Laboratory data

Q: What hole mobility has been measured for Si (film, 5.5e+19 carriers per cm³, p-type, B-doped, MBE epilayer, Hall)?
A: 29 cm²/(V s).

Q: What hole mobility has been measured for Si (at doping of 1e16 cm-3, 298 K)?
A: 420 cm²/(V s).

Q: What hole mobility has been measured for AgBr (photoholes, drift)?
A: 1 cm²/(V s).

Task: give the experimental result for RhAs3 (Im-3, skutterudite, approximate value, 298 K).
Answer: hole mobility 3000 cm²/(V s)

Task: give the experimental result for CuInSe2 (film, 5.8e+18 carriers per cm³, p-type, evaporated at 573, annealed at 573).
Answer: hole mobility 42 cm²/(V s)

Q: What hole mobility has been measured for CdTe (F-43m, zincblende, 300 K)?
A: 80 cm²/(V s).

Task: give the experimental result for GaAs (p-type, acceptor concentration 1e21 cm-3, 298 K).
Answer: hole mobility 18 cm²/(V s)

Q: What hole mobility has been measured for FeS2 (Pa-3, 2.6e+18 carriers per cm³, pyrite, p-type, natural crystal, Hall)?
A: 1.3 cm²/(V s).

Task: give the experimental result for InSb (highest experimental value, Hall, 77 K).
Answer: hole mobility 7000 cm²/(V s)

Q: What hole mobility has been measured for Cu2O (Cl-doped by HCl vapour anneal, thermal oxidation)?
A: 130 cm²/(V s).

Q: What hole mobility has been measured for InP (high-purity, undoped)?
A: 150 cm²/(V s).

Q: What hole mobility has been measured for C (Fd-3m, film, 1.1e+15 carriers per cm³, diamond, p-type, B-doped 3e19 cm-3, deuterium-passivated, [D]/[B]=1, Hall)?
A: 230 cm²/(V s).

Task: give the experimental result for Cu2S (film, 2.6e+19 carriers per cm³, p-type, evaporated, 300 K).
Answer: hole mobility 3.6 cm²/(V s)

Q: What hole mobility has been measured for GaAs (F-43m, zincblende, heavy holes, 300 K)?
A: 426 cm²/(V s).

Task: give the experimental result for SnSe (polycrystal, 3e+17 carriers per cm³, undoped, ball-milled 20 h, sintered 1 h, Hall).
Answer: hole mobility 1.4 cm²/(V s)

Q: What hole mobility has been measured for GaAs (typical value, 300 K)?
A: 400 cm²/(V s).